Measurements on InP (first acceptor, isolated substitutional, for Ni) yield a defect level above the valence band of 0.48 eV.
By experiment, one obtains for Si (acceptor, X centre, for In-C complex) a defect level above the valence band of 0.11 eV.
By experiment, one obtains for GaAs (double donor, upper level (0/+), As on Ga site, approximate, for As antisite (EL2)) a defect level above the valence band of 0.75 eV.
Measurements on Si (double acceptor, second ionization, for Ni) yield a defect level above the valence band of 0.7 eV.
By experiment, one obtains for Si (charge transition (+/0), 20 MeV Br ion irradiated, approximate, for interstitial carbon-interstitial oxygen pair (CiOi)) a defect level above the valence band of 0.36 eV.
By experiment, one obtains for ZnSiAs2 (I-42d, acceptor, 2% Se, for Se, 77 to 300 K) a defect level above the valence band of 0.043 eV.
Measurements on SiC (P63mc, 6H, acceptor, shallow boron level, for B) yield a defect level above the valence band of 0.3 eV.
Measurements on Ga2O3 (β, hole emission, after 20 MeV proton irradiation, for Ga vacancy) yield a defect level above the valence band of 1.3 eV.
By experiment, one obtains for Ge (charge state not determined, for Cr) a defect level above the valence band of 0.12 eV.
Measurements on Si (acceptor ionization energy, for B) yield a defect level above the valence band of 0.045 eV.
Measurements on SiC (P63mc, 4H, acceptor, laser-doped n-type substrate, for Ga) yield a defect level above the valence band of 0.3 eV.
Measurements on Ge (electron-irradiated, p-type after irradiation, level depends on charge state, for divacancy) yield a defect level above the valence band of 0.16 eV.